Laboratory data

GdFeO3 (orthorhombic perovskite) | experimental | unit cell a = 5.349 Å, b = 5.611 Å, c = 7.669 Å
SiC (β, cubic) | experimental | unit cell a = 4.35 Å
NaAlSiO4 (high-temperature carnegieite, cubic) | experimental | unit cell a = 7.3 Å
Ca3(PO4)2 (whitlockite (β), approximate, natural mineral) | experimental | unit cell a = 10.3 Å, c = 36.9 Å
Y1.5Pr0.5PbSi2S8 (trigonal) | experimental | unit cell a = 8.879 Å, c = 26.16 Å
NH4TcO4 (I41/a, scheelite) | experimental | unit cell a = 5.79 Å, c = 13.31 Å
Ca2Mg5Si8O22(OH)2 (powder, tremolite, synthetic, possibly slightly Mg-rich) | experimental | unit cell a = 9.814 Å, b = 18.063 Å, c = 5.275 Å
HoMn0.5Cr0.5O3 (orthorhombic GdFeO3 type, high-pressure synthesised phase) | experimental | unit cell a = 5.26 Å, b = 5.64 Å, c = 7.46 Å